Laboratory data

In the laboratory, W (bcc, for W) shows a vacancy formation energy of 3.9 eV.
According to lab measurements, Cd (hcp) has a vacancy formation energy of 0.46 eV.
In the laboratory, Pt (Fm-3m, fcc) shows a vacancy formation energy of 1.31 eV.
According to lab measurements, Si (from unified metal diffusion and crystal growth defect data) has a vacancy formation energy of 3.95 eV.
In the laboratory, In shows a vacancy formation energy of 0.49 eV.
According to lab measurements, Fe0.61Al0.39 (effective formation enthalpy) has a vacancy formation energy of 0.98 eV.
According to lab measurements, Ge (for Ge) has a vacancy formation energy of 2.2 eV.
In the laboratory, In shows a vacancy formation energy of 0.55 eV.
According to lab measurements, Kr (solid) has a vacancy formation energy of 0.07719 eV.
In the laboratory, Si (float-zone, undoped, for Si, 298 to 1448 K) shows a vacancy formation energy of 3.6 eV.
According to lab measurements, Ni (fcc) has a vacancy formation energy of 1.67 eV.
According to lab measurements, W has a vacancy formation energy of 3.95 eV.